{"formula": "ZnSe (film, acceptor, from donor-acceptor pair zero-phonon line, for As, 4.2 K)", "source": "measured", "defect level above the valence band [meV]": 110}
{"formula": "Si (acceptor, ground-state ionization energy, for Al)", "source": "measured", "defect level above the valence band [meV]": 70.42}
{"formula": "GaN (film, acceptor, optical ionization energy, approximate, for Mg)", "source": "measured", "defect level above the valence band [meV]": 290}
{"formula": "SiC (R3m, 15R, acceptor, h-site, for Al, 4 K)", "source": "measured", "defect level above the valence band [meV]": 206}
{"formula": "AlSb (acceptor, ionization energy, for Zn)", "source": "measured", "defect level above the valence band [meV]": 33}
{"formula": "GaAs (acceptor, As site, optical, for Si)", "source": "measured", "defect level above the valence band [meV]": 34.5}
{"formula": "GaN (P63mc, film, wurtzite, acceptor, approximate, taking donor ionisation energy as 32 meV, for Mg)", "source": "measured", "defect level above the valence band [meV]": 255}
{"formula": "GaN (acceptor, for Mg)", "source": "measured", "defect level above the valence band [meV]": 140}